Values from experiment

[experimental] InSe (γ, along c): thermal conductivity = 0.76 W/(m K)
[experimental] SrTiO3 (300 K): thermal conductivity = 11.2 W/(m K)
[experimental] LiF (250 K): thermal conductivity = 19 W/(m K)
[experimental] C (graphite, pyrolytic graphite, along c, 1000 K): thermal conductivity = 2.5 W/(m K)
[experimental] Si3N4 (ceramic, sintered, typical value, 873 K): thermal conductivity = 18 W/(m K)
[experimental] Cu (273 K): thermal conductivity = 387.7 W/(m K)
[experimental] Cu0.706Zn0.294 (polycrystal, annealed): thermal conductivity = 120 W/(m K)
[experimental] MgO (600 K): thermal conductivity = 19.9 W/(m K)
[experimental] In4Se2.78 (lattice part, n-type, Bridgman-grown, along b-c plane, 705 K): thermal conductivity = 0.94 W/(m K)
[experimental] Al2O3 (along 60 degrees from hexagonal axis, 1000 K): thermal conductivity = 10.5 W/(m K)
[experimental] Mg1.96Fe0.04SiO4 (polycrystal, olivine, 298 K): thermal conductivity = 5.06 W/(m K)
[experimental] Cu0.581Ni0.419 (constantan, nominal 60Cu-40Ni by weight, 173 K): thermal conductivity = 19 W/(m K)
[experimental] V (300 K): thermal conductivity = 30.5 W/(m K)
[experimental] Ge (293 K): thermal conductivity = 61.9 W/(m K)
[experimental] Pb (commercially pure, 293 K): thermal conductivity = 35 W/(m K)
[experimental] ZnO (Al-doped (AZO), bulk, 300 K): thermal conductivity = 34 W/(m K)